Measurements on MgAl2O4 (Fd-3m, ceramic, spinel, ceramic of density 3.3 g/cm3, 293 K) yield a thermal conductivity of 17 W/(m K).
Measurements on Ni0.78Cr0.22 (approximate, alloy composition given in wt%, 373 K) yield a thermal conductivity of 14 W/(m K).
By experiment, one obtains for Pb (polycrystal, chemical lead, 298 K) a thermal conductivity of 35 W/(m K).
By experiment, one obtains for CaCO3 (R-3c, calcite, along c, 623 K) a thermal conductivity of 2.2 W/(m K).
Measurements on H2O (ice, 178 K) yield a thermal conductivity of 4 W/(m K).
By experiment, one obtains for SiC (ceramic, typical engineering ceramic) a thermal conductivity of 100 W/(m K).
By experiment, one obtains for TiO2 (80 K) a thermal conductivity of 18 W/(m K).
Measurements on SiC (ceramic, pressureless sintered) yield a thermal conductivity of 92 W/(m K).
Measurements on Cr (polycrystal, 300 K) yield a thermal conductivity of 93 W/(m K).
By experiment, one obtains for Cu (Fm-3m, fcc) a thermal conductivity of 403 W/(m K).
By experiment, one obtains for ZnO (ceramic, yellow, bulk density 5.28 g/cm3, 422 K) a thermal conductivity of 22 W/(m K).
Measurements on SiC (ceramic) yield a thermal conductivity of 40 W/(m K).